{"formula": "Zr (sublimation enthalpy to atoms at 298 K, 298 K)", "source": "measured", "cohesive energy [kJ/mol]": 608.8}
{"formula": "Be (enthalpy of atomization at 25 °C, 298 K)", "source": "measured", "cohesive energy [kJ/mol]": 324}
{"formula": "Al", "source": "measured", "cohesive energy [kJ/mol]": 322.2}
{"formula": "KMnO4 (298 K)", "source": "measured", "cohesive energy [kJ/mol]": 2203.8}
{"formula": "Na (standard enthalpy of atomization)", "source": "measured", "cohesive energy [kJ/mol]": 109}
{"formula": "Bi (standard enthalpy of atomisation from the element's standard state, not 0 K energy)", "source": "measured", "cohesive energy [kJ/mol]": 208}
{"formula": "PtS", "source": "measured", "cohesive energy [kJ/mol]": 921}
{"formula": "Y (enthalpy of atomisation at 298 K, not 0 K, 298 K)", "source": "measured", "cohesive energy [kJ/mol]": 424.7}
{"formula": "Cd (standard sublimation enthalpy)", "source": "measured", "cohesive energy [kJ/mol]": 112}
{"formula": "Ca (heat of atomization at 25 C, 298 K)", "source": "measured", "cohesive energy [kJ/mol]": 178}
{"formula": "Sm (atomisation enthalpy at 298 K from standard-state element, 298 K)", "source": "measured", "cohesive energy [kJ/mol]": 206.7}
{"formula": "As (enthalpy of atomization)", "source": "measured", "cohesive energy [kJ/mol]": 287}
{"formula": "Sc (hcp, atomization enthalpy at 298 K, 298 K)", "source": "measured", "cohesive energy [kJ/mol]": 377.8}
{"formula": "Se (enthalpy of atomization at 298 K, 298 K)", "source": "measured", "cohesive energy [kJ/mol]": 227.07}
{"formula": "BeO (atomization energy of the solid, per formula unit)", "source": "measured", "cohesive energy [kJ/mol]": 1175}
{"formula": "Bi (heat of sublimation)", "source": "measured", "cohesive energy [kJ/mol]": 208.9}